The bandgap of MoWC₂ is 0 eV, as it is metallic.

ZrMo₂ is a metallic conductor, and has no bandgap.